For NiNb₃S₆, the band gap is zero.

Al₂S₃ is known to have a band gap of around 4.1 eV.